Measured properties

[measured] Bi2Te3 (lattice part, approximate): thermal conductivity = 1.6 W/(m K)
[measured] ZrB2 (ceramic, hexagonal, indicative value, 298 K): thermal conductivity = 130 W/(m K)
[measured] Mo (Im-3m, bcc, 1273 K): thermal conductivity = 101 W/(m K)
[measured] C (monolayer, graphene, suspended single layer, approximate, in the basal plane, 325 K): thermal conductivity = 1800 W/(m K)
[measured] Zr: thermal conductivity = 23.86 W/(m K)
[measured] Hf (hcp): thermal conductivity = 22.2 W/(m K)
[measured] HfB2 (1300 K): thermal conductivity = 60 W/(m K)
[measured] BeO (P63mc, ceramic, wurtzite, 300 K): thermal conductivity = 281 W/(m K)
[measured] Au (283 to 370 K): thermal conductivity = 312.3 W/(m K)
[measured] Fe (polycrystal, Armco iron, 673 K): thermal conductivity = 49 W/(m K)
[measured] CrSi2 (polycrystal, 300 K): thermal conductivity = 9.79 W/(m K)
[measured] Ni (99.2% pure, 473.15 K): thermal conductivity = 58.15 W/(m K)
[measured] Al2O3 (373 K): thermal conductivity = 28 W/(m K)
[measured] Ge0.3Si0.7 (1.5e+20 carriers per cm³, n-type, P-doped, 573 K): thermal conductivity = 4.3 W/(m K)
[measured] TiB2 (typical value, 373.2 K): thermal conductivity = 70 W/(m K)
[measured] Y (rod specimen, longitudinal, 533 K): thermal conductivity = 13.1 W/(m K)